Gap
- BaCdGeS4: 2.58 eV
- GePt: 0 eV
- Ag6Ge10P12: 0.76 eV
- germanium diarsenide: 1.06 eV